Experimental results

[lab-measured] MgSiO3 (at 589 nm, enstatite, least principal value): refractive index = 1.7
[lab-measured] Al2O3 (at 1064 nm, sapphire): refractive index = 1.8
[lab-measured] KHCO3 (P21/c, at 589 nm, monoclinic, middle principal value): refractive index = 1.5
[lab-measured] TiO2 (amorphous, film, at 550 nm, cathodic arc deposited, 298 K): refractive index = 2.5
[lab-measured] Al2Si2O5(OH)4 (at 589 nm, dickite, middle principal value): refractive index = 1.6
[lab-measured] CsI (Tl-doped, 298 K): refractive index = 1.8
[lab-measured] NaAlSi3O8 (albite, natural, Ab99.5 An0.5, least principal value): refractive index = 1.5
[lab-measured] NaCl (film, evaporated film): refractive index = 1.5
[lab-measured] MnCO3 (R-3c, rhodochrosite, natural mineral, in the basal plane): refractive index = 1.8
[lab-measured] Al2(SO4)3(H2O)18 (at 589 nm, alunogen, least principal value): refractive index = 1.5
[lab-measured] BaF2 (at 404.6 nm, 328 K): refractive index = 1.5
[lab-measured] BaTiO3 (at 633 nm, in the basal plane): refractive index = 2.4
[lab-measured] Fe2O3 (hematite, in the basal plane): refractive index = 3
[lab-measured] Be3Al2Si6O18 (at 589 nm, beryl, along c): refractive index = 1.6
[lab-measured] Ag (at 8000 nm): refractive index = 3.4
[lab-measured] YbF3 (at 589 nm, greatest principal value): refractive index = 1.6